Experiment gives Sm2Fe17N3 (nitrogen content given as 2.5 to 3 per formula unit) a Curie temperature of 470 °C.

Experiment gives Ni a Curie temperature of 335 °C.

Experiment gives Fe40Ni38Mo4B18 (amorphous) a Curie temperature of 353 °C.

Experiment gives Fe (approximate) a Curie temperature of 770 °C.